Values from experiment

In the laboratory, ZnGeP2 (pseudodirect, 298 K) shows a band gap of 2.05 eV.
In the laboratory, AgSbSe2 (cubic, approximate) shows a band gap of 0.7 eV.
In the laboratory, Mg2Sn (Fm-3m, C1) shows a band gap of 0.33 eV.
In the laboratory, Sc2O3 shows a band gap of 5.4 eV.
According to lab measurements, Ta2O5 (approximate) has a band gap of 4.0 eV.
In the laboratory, ZnSe (direct, 300 K) shows a band gap of 2.71 eV.
According to lab measurements, SmS (Fm-3m, NaCl type, approximate, 4f levels to 5d-6s conduction band) has a band gap of 0.1 eV.
In the laboratory, GaN shows a band gap of 3.52 eV.
According to lab measurements, Si (low-temperature luminescence context) has a band gap of 1.16 eV.
In the laboratory, Ga2Se3 (β, indirect, electroabsorption, 77 K) shows a band gap of 2.04 eV.
In the laboratory, ZnS (direct; zincblende and wurtzite not distinguished, 300 K) shows a band gap of 3.6 eV.
In the laboratory, CsI shows a band gap of 6.4 eV.
According to lab measurements, PbSe (halite) has a band gap of 0.27 eV.
According to lab measurements, TiO2 (n-type) has a band gap of 3.0 eV.
According to lab measurements, GaN (F-43m, β, direct, 300 K) has a band gap of 3.23 eV.
According to lab measurements, C (Fd-3m, diamond, type II diamond, 0 K) has a band gap of 5.51 eV.
In the laboratory, InP (direct, optical) shows a band gap of 1.34 eV.
In the laboratory, BaSnO3 (Pm-3m, cubic perovskite, indirect, approximate) shows a band gap of 3.0 eV.
According to lab measurements, AlN (P63mc, wurtzite, direct) has a band gap of 6.23 eV.
In the laboratory, MoO3 (film) shows a band gap of 3.0 eV.
In the laboratory, Y2O3 (approximate value) shows a band gap of 5.6 eV.
In the laboratory, MgO (Fm-3m, rocksalt, 85 K) shows a band gap of 7.83 eV.
According to lab measurements, Nb2O5 has a band gap of 3.0 eV.
In the laboratory, NiMoO4 shows a band gap of 2.0 eV.
In the laboratory, Ga0.5In0.5P (direct, disordered, lattice-matched to GaAs, spectroscopic ellipsometry, 298 K) shows a band gap of 1.9 eV.
According to lab measurements, RbPbPSe4 has a band gap of 2.07 eV.
In the laboratory, GaN (hexagonal, 300 K) shows a band gap of 3.39 eV.
According to lab measurements, CdIn2S4 (spinel, indirect, from photoconductivity peak, photoconductivity, 293 K) has a band gap of 2.08 eV.
In the laboratory, SiC (P63mc, 8H, indirect, exciton gap) shows a band gap of 2.8 eV.
In the laboratory, Te (P3121, 298 K) shows a band gap of 0.33 eV.
According to lab measurements, WSe2 (monolayer, quasiparticle gap, on epitaxial graphene, scanning tunneling spectroscopy, 298 K) has a band gap of 1.87 eV.
According to lab measurements, GaN (typical value) has a band gap of 3.36 eV.